Reported measurements

Measurements on LiNbO3 (293 K) yield an elastic constant C44 of 60.1 GPa.
Measurements on In (tetragonal, adiabatic, 300 K) yield an elastic constant C44 of 6.51 GPa.
Measurements on MgO (Fm-3m, periclase, 573 K) yield an elastic constant C44 of 153.4 GPa.
By experiment, one obtains for BAs (cubic, 298 K) an elastic constant C44 of 149 GPa.
By experiment, one obtains for V8C7 an elastic constant C44 of 159 GPa.
Measurements on TlBr (293 K) yield an elastic constant C44 of 7.56 GPa.
By experiment, one obtains for Al (298 K) an elastic constant C44 of 28.54 GPa.
By experiment, one obtains for NaBr (298 K) an elastic constant C44 of 10.15 GPa.